| composition | unit cell, experimental |
|---|---|
| LiTmO2 (I41/amd, powder, tetragonal) | a = 4.4 Å, c = 10.1 Å |
| Ca33.12Na4.02(Al20.53Fe2.21Si1.37)O72 (orthorhombic) | a = 10.88 Å, b = 10.84 Å, c = 15.16 Å |
| LaCrO3 (powder, orthorhombic) | a = 5.477 Å, b = 5.511 Å, c = 7.758 Å |
| BaS (Fm-3m, rocksalt, 298 K) | a = 6.37 Å |
| SnBi4Te4 (trigonal) | a = 4.433 Å, c = 17.74 Å |
| YbNi4Au (F-43m, powder, MgSnCu4 type) | a = 6.969 Å |
| Cs3W2Cl9 (hexagonal, K3W2Cl9-related) | a = 7.41 Å, c = 17.08 Å |
| TiC0.48 (Fm-3m, B1 (NaCl)) | a = 4.296 Å |